Laboratory data

PdIn3 (D8_3) by measurement -> unit cell a = 9.433 Å
PbFe2(SeO3)4 (triclinic) by measurement -> unit cell a = 5.232 Å, b = 6.793 Å, c = 7.644 Å
SiO2 (α-cristobalite) by measurement -> unit cell a = 4.97 Å, c = 6.92 Å
Pb11Sb13S32 (disulfodadsonite, triclinic) by measurement -> unit cell a = 4.123 Å, b = 17.427 Å, c = 19.17 Å
WO2 (monoclinic) by measurement -> unit cell a = 5.56 Å
Nd0.8Y0.2MnO3 (polycrystal, orthorhombic perovskite, Pbnm, 300 K) by measurement -> unit cell a = 5.396 Å, b = 5.853 Å, c = 7.512 Å
Ag2Se (α, cubic, high-temperature modification) by measurement -> unit cell a = 4.983 Å
SrMoO4 (I41/a, scheelite type) by measurement -> unit cell a = 5.38 Å, c = 11.97 Å
Pt3Sn (Pm-3m, ordered Cu3Au type) by measurement -> unit cell a = 3.993 Å
MnCO3 (R-3c, G0_1 type) by measurement -> unit cell c = 15.74 Å
NdTiO3 (orthorhombic perovskite) by measurement -> unit cell a = 5.482 Å, c = 7.728 Å
V6Si5 (orthorhombic) by measurement -> unit cell a = 15.966 Å, b = 7.501 Å, c = 4.858 Å
Tl2Mo6Te6 (P63/m) by measurement -> unit cell c = 4.591 Å
KIO4 (tetragonal) by measurement -> unit cell a = 5.734 Å, c = 12.655 Å
MnPt3 (Pm-3m, ordered Cu3Au type) by measurement -> unit cell a = 3.9 Å
LuSi2 (hexagonal) by measurement -> unit cell a = 3.74 Å
ZrCr2 (P63/mmc, C14) by measurement -> unit cell a = 5.14 Å
CdGd6Si2S14 (hexagonal) by measurement -> unit cell c = 5.635 Å
La2O3 (P321, trigonal) by measurement -> unit cell a = 3.93 Å, c = 6.12 Å
ZnSe (cubic) by measurement -> unit cell a = 5.667 Å
Co(OH)1.5Br0.5 (CdI2 type) by measurement -> unit cell a = 3.23 Å, c = 5.91 Å
Ca10(PO4)6Cl2 (powder, apatite) by measurement -> unit cell a = 9.63 Å, c = 6.81 Å
K3ZrF7 (powder, cubic) by measurement -> unit cell a = 8.951 Å
Sn0.6In0.4Te (SnTe-based solid solution, 40 mol% InTe) by measurement -> unit cell a = 6.252 Å